Laboratory data

compound, source, static permittivity
HgTe (300 K), experimental, 20
"Ca(Mg0.2Ta0.4Ti0.4)O3 (ceramic, at microwave frequency)", experimental, 60
"UO2 (ceramic, at 1 MHz)", experimental, 24
"Ca4SrTa2TiO12 (ceramic, at 3.59 GHz)", experimental, 39
"Ca3TaGa3Si2O14 (P321, langasite type, along a, 298 K)", experimental, 16.5
"Sm(Nb0.25Ta0.75)TiO6 (ceramic, microwave frequency)", experimental, 38.5
"SiO2 (amorphous, at 1 kHz, 673 K)", experimental, 4.1
"GdScO3 (amorphous, film, approximate, common value for amorphous scandate films)", experimental, 22
LiBr (300 K), experimental, 13.295
"BeO (ceramic, at 1 MHz, substrate ceramic, 298 K)", experimental, 6.4
Al2SiO5 (kyanite), experimental, 7.8
"Sr0.2Ca0.8TiO3 (ceramic, microwave frequency)", experimental, 181
"BaTiO3 (ceramic, at 1 kHz, pressed and sintered, unimodal powder)", experimental, 2367
NaCl (cubic), experimental, 5.9
"Li2.08TiO3 (ceramic, β, monoclinic, microwave frequency, 96% dense, sintered at 1050 C)", experimental, 23.2
Y2O3 (cubic), experimental, 15
"BaBi2Nb2O9 (film, two-layered Aurivillius, at 100 kHz, RF sputtered 300 nm film, 298 K)", experimental, 780
Si (high-resistivity), experimental, 11.8
PbS (298 K), experimental, 200
"BN (ceramic, at 1 MHz, pressed, 2.08 g/cm3, contains 6% B2O3)", experimental, 4.08
"Mg2SiO4 (Pnma, forsterite, at 1 MHz, 298 K)", experimental, 6.22
"S (orthorhombic, at about 100 MHz, along a)", experimental, 3.55
"SrTiO3 (approximate value, along [110], 298 K)", experimental, 300
"BaTiO3 (clamped, constant strain, along c)", experimental, 109
"Sr2CoWO6 (ceramic, at 7.72 GHz)", experimental, 21.2
"BN (ceramic, hexagonal, hot-pressed, at 10 MHz, field parallel to pressing direction, 773 K)", experimental, 4.3
"BaTiO3 (unclamped, at 100 kHz, in the basal plane, 298 K)", experimental, 3600
"CaSiO3 (ceramic, at 10 GHz)", experimental, 8.4
"Al2O3 (ceramic, at 1 MHz, 99.5% Al2O3)", experimental, 9.9
"LiTaO3 (X-cut, 112° Y-propagating SAW substrate)", experimental, 42
"PbTiO3 (film, perovskite, polycrystalline, sputtered on sapphire at 580 °C, 298 K)", experimental, 370
"Nd(Mg0.5Ti0.5)O3 (ceramic, at microwave frequency)", experimental, 26